Experimental results

Cu (calorimetric, 0 K) | experimental | Debye temperature 342 K
Kr (solid, low-temperature limit, from T^3 specific heat, calorimetric) | experimental | Debye temperature 72 K
KCl (elastic, 3 K) | experimental | Debye temperature 246 K
Hf (mostly from low-temperature calorimetry) | experimental | Debye temperature 252 K
Au (fitted to room-temperature data, calorimetric, 298 K) | experimental | Debye temperature 170 K
NbN0.91 (Fm-3m, B1, calorimetric) | experimental | Debye temperature 307 K
Ga (approximate value) | experimental | Debye temperature 240 K
KBr (mean value fitted over the temperature range, calorimetric, 79 to 417 K) | experimental | Debye temperature 177 K
Nb (bcc) | experimental | Debye temperature 277 K
Li (referred to 0 K) | experimental | Debye temperature 335 K
ZnSiP2 (I-42d, chalcopyrite, 0 K value, calorimetric) | experimental | Debye temperature 445 K
Ge (fitted to room-temperature data, calorimetric, 298 K) | experimental | Debye temperature 360 K
HgSe (F-43m, zinc blende, calorimetric) | experimental | Debye temperature 212 K
Fe (derived from measured sound speeds, elastic) | experimental | Debye temperature 470 K
WC (per gram-atom of alloy, elastic) | experimental | Debye temperature 617 K
Sr (low-temperature limit, calorimetric) | experimental | Debye temperature 147 K
NaClO3 (cubic, Hill average, from room-temperature elastic constants, elastic, 298 K) | experimental | Debye temperature 322.3 K
KCl (low-temperature limit, calorimetric) | experimental | Debye temperature 230 K
Ne (solid, for T near half the Debye temperature, calorimetric) | experimental | Debye temperature 60 K
Dy (hcp) | experimental | Debye temperature 186 K
LiF (extrapolated to 0 K, elastic, 0 K) | experimental | Debye temperature 734.1 K
GaAs (F-43m, zincblende, 300 K) | experimental | Debye temperature 344 K
SrPt4Ge12 | experimental | Debye temperature 220 K
Te (Debye fit near T = 0.3 theta, calorimetric) | experimental | Debye temperature 130 K